Experimental results

[measured] Na2B4O7(H2O)10: melting point = 348 K